Reported measurements

## MgO
Measured results
zone-centre LO phonon: 730 cm⁻¹

## AlN (P63mc, wurtzite, A1)
Measured results
zone-centre LO phonon: 897 cm⁻¹

## CdTe (300 K)
Measured results
zone-centre LO phonon: 168 cm⁻¹

## MgO
Measured results
zone-centre LO phonon: 743 cm⁻¹

## ZnO (P63mc, powder, wurtzite, E1, calcined at 600 °C, 298 K)
Measured results
zone-centre LO phonon: 582 cm⁻¹

## MgO (Fm-3m, B1 (rock-salt), approximate)
Measured results
zone-centre LO phonon: 720 cm⁻¹

## BaF2
Measured results
zone-centre LO phonon: 326 cm⁻¹

## BeO (P63mc, wurtzite, E1)
Measured results
zone-centre LO phonon: 1095 cm⁻¹

## SiC (F-43m, zincblende, 298 K)
Measured results
zone-centre LO phonon: 962 cm⁻¹

## SiC (F-43m, film, zincblende)
Measured results
zone-centre LO phonon: 973 cm⁻¹

## RbBr (Fm-3m, NaCl structure, 80 K)
Measured results
zone-centre LO phonon: 130 cm⁻¹

## GaSb (F-43m, zincblende, 4 K)
Measured results
zone-centre LO phonon: 241 cm⁻¹

## CuCl (F-43m, zincblende)
Measured results
zone-centre LO phonon: 210 cm⁻¹

## GaAs (approximate, superlattice substrate)
Measured results
zone-centre LO phonon: 292 cm⁻¹

## Hg0.716Cd0.284Te (F-43m, film, zincblende, CdTe-like mode, 4.2 to 120 K)
Measured results
zone-centre LO phonon: 156 cm⁻¹

## Cd0.204Hg0.796Te (HgTe-like mode, approximate)
Measured results
zone-centre LO phonon: 138 cm⁻¹